Laboratory data

Researchers measured ZnAl2O4 (Fd-3m, at 589 nm, gahnite, nearly pure natural gemstone) and found that its refractive index is 1.798.
When MgAl2O4 (Fd-3m, at 4000 nm, spinel) is measured, the refractive index is 1.63.
Researchers measured SiO2 (at 400000 nm, along c) and found that its refractive index is 2.1561.
Researchers measured CaTiO3 (at 589 nm, perovskite, orthorhombic, single value for biaxial mineral) and found that its refractive index is 2.38.
Researchers measured CoSO4(H2O)6 (at 589 nm, middle principal value) and found that its refractive index is 1.495.
When Zn(H2O)(HOAsO3) (at 589 nm, koritnigite, middle principal value) is measured, the refractive index is 1.652.
Researchers measured Mn2AsO4(OH) (at 589 nm, sarkinite, greatest principal value) and found that its refractive index is 1.809.
When FeAsO4(H2O)2 (at 589 nm, scorodite) is measured, the refractive index is 1.765.
When SiC (P63mc, at 400 nm, 6H) is measured, the refractive index is 2.8.
When BaF2 (at 3000 nm) is measured, the refractive index is 1.4613.
Researchers measured BaCO3 (at 589.6 nm, orthorhombic, least principal value) and found that its refractive index is 1.529.
Researchers measured (PbMg0.3333Nb0.6667O3)0.74(PbTiO3)0.26 (at 633 nm, poled along <111>, in the basal plane, 298 K) and found that its refractive index is 2.584.